Reported measurements

BaSiO3 (at 589 nm, middle principal value) | experimental | refractive index 1.674
Na16(Si4O6(OH)5)2(Si8O15(OH)6)(OH)10(H2O)28 (C2, at 589 nm, revdite, natural, Lovozero, least principal value) | experimental | refractive index 1.469
SrF2 (film, at 550 nm) | experimental | refractive index 1.44
BaAl2Si2O8 (at 589 nm, paracelsian, natural mineral, 92 mol% BaAl2Si2O8, middle principal value) | experimental | refractive index 1.5824
ZnS (powder, filler pigment) | experimental | refractive index 2.37
LiTaO3 (at 550 nm, wavelength approximate, in the basal plane) | experimental | refractive index 2.175
Ca2Mn3O2(PO4)3(H2O)3 (at 589 nm, least principal value) | experimental | refractive index 1.79
Mg(PO3)2 (amorphous, at 546.06 nm, melt-quenched glass) | experimental | refractive index 1.4974
SrTiO3 (at 750 nm, cubic) | experimental | refractive index 2.3525
FeAl2(PO4)2(OH)2(H2O)6 (at 589 nm, vauxite, single value for biaxial crystal) | experimental | refractive index 1.555
BaTiO3 (at 514.5 nm, tetragonal, along c) | experimental | refractive index 2.431
SiO2 (amorphous, at 700 nm) | experimental | refractive index 1.455
KNO3 (at 768 nm, middle principal value) | experimental | refractive index 1.4951
CuSeO3(H2O)2 (at 589 nm, orthorhombic, middle principal value) | experimental | refractive index 1.732
K2Mg(SO4)2(H2O)6 (at 589 nm, picromerite, least principal value) | experimental | refractive index 1.4607
AlAs (extrapolated to infinite wavelength) | experimental | refractive index 2.856
TiO2 (I41/amd, film, at 532 nm, anatase, 298 K) | experimental | refractive index 2.43
NaAlAsO4F (at 589 nm, durangite, middle principal value) | experimental | refractive index 1.695
Mg1.25Mn0.75ZnSiO4(OH)2 (Cmce, at 589 nm, gerstmannite, middle principal value) | experimental | refractive index 1.675
PbS (at 589 nm, galena) | experimental | refractive index 4.3
Te (at 14000 nm, greatest principal value) | experimental | refractive index 6.23
MgAl2O4 (Fd-3m, at 589 nm, spinel, Verneuil-grown, red, 298 K) | experimental | refractive index 1.72
Si (at 8500 nm, 299 K) | experimental | refractive index 3.4182
Mg5Fe2Si8O22F2 (at 589 nm, middle principal value) | experimental | refractive index 1.613